Measured properties

NaCl (average of several values, 298 K) | experimental | pressure derivative of the bulk modulus 5.73
CdTe (F-43m, zincblende) | experimental | pressure derivative of the bulk modulus 4.2
Sr (isothermal) | experimental | pressure derivative of the bulk modulus 2.47
RbMnF3 (Pm-3m, perovskite (cubic), isothermal modulus, 295 K) | experimental | pressure derivative of the bulk modulus 4.93
Mg2SiO4 (olivine, adiabatic derivative of adiabatic modulus, corrected from isothermal) | experimental | pressure derivative of the bulk modulus 4.74
InSe (powder, monoclinic, metastable phase, equation of state fit) | experimental | pressure derivative of the bulk modulus 5.4
Ar (Fm-3m, fcc, isothermal, 65 K) | experimental | pressure derivative of the bulk modulus 8
Al (Rydberg-Vinet fit, updated ruby pressure scale, 300 K) | experimental | pressure derivative of the bulk modulus 4.52
CsI | experimental | pressure derivative of the bulk modulus 5.93
FeOOH (Pnma, goethite, fitted with K0 = 140.3 GPa, 298 K) | experimental | pressure derivative of the bulk modulus 4.6
Fe0.8Mg1.2SiO4 (Fd-3m, powder, ringwoodite (spinel)) | experimental | pressure derivative of the bulk modulus 5.4
AgBr (adiabatic, 195 K) | experimental | pressure derivative of the bulk modulus 6.26